Laboratory data

Q: What density has been measured for Sn (given as specific gravity, 298 K)?
A: 7.28 g/cm³.

Task: give the experimental result for KI.
Answer: density 3.1257 g/cm³

Task: give the experimental result for Rh2Ge (theoretical).
Answer: density 11.2 g/cm³

Task: give the experimental result for Rh2O3 (Pbca, III, orthorhombic, X-ray density, metastable at room temperature).
Answer: density 8.19 g/cm³

Task: give the experimental result for PuB12 (fcc).
Answer: density 5.842 g/cm³

Q: What density has been measured for NaAl3(PO4)2(OH)4 (brazilianite)?
A: 3 g/cm³.

Q: What density has been measured for GeO2 (P42/mnm, rutile)?
A: 6.26 g/cm³.

Task: give the experimental result for Nd3Fe27.0V2.0 (C2/m, powder).
Answer: density 7.685 g/cm³

Q: What density has been measured for Sn4P3 (R-3m, As3Sn4 type)?
A: 5.87 g/cm³.

Task: give the experimental result for Co3(AsO4)2(H2O)8 (erythrite).
Answer: density 3 g/cm³

Task: give the experimental result for InSe.
Answer: density 5.55 g/cm³

Q: What density has been measured for Ho (298 K)?
A: 8.65 g/cm³.